Measurements on Mg2Al4Si5O18 (at 589 nm, cordierite) yield a refractive index of 1.54.
Measurements on TlBr0.457I0.543 (at 643.8 nm, 288 K) yield a refractive index of 2.567.
Measurements on Al7O3(BO3)(SiO4)3 (Pnma, at 589 nm, dumortierite, least principal value) yield a refractive index of 1.686.
Measurements on Re (at 472 nm, bulk) yield a refractive index of 3.
By experiment, one obtains for CuSO4(H2O)5 (at 589 nm, triclinic) a refractive index of 1.52.
Measurements on KAlSi3O8 (P-1, at 589 nm, microcline, greatest principal value) yield a refractive index of 1.529.
By experiment, one obtains for H2O (ice, microwave (centimetre wavelengths), density 0.92 g/cm3, independent of temperature) a refractive index of 1.78.
By experiment, one obtains for Al3(OH)3(PO4)2(H2O)5 (at 589 nm, wavellite, middle principal value) a refractive index of 1.535.
Measurements on Ca2B14O23(H2O)8 (at 589 nm, ginorite) yield a refractive index of 1.524.
By experiment, one obtains for Cr (film, at 550 nm) a refractive index of 2.
Measurements on Fe2SiO4 (at 589 nm, fayalite, middle principal value) yield a refractive index of 1.869.
Measurements on PbNb4O11 (at 632.8 nm, greatest principal value) yield a refractive index of 2.3922.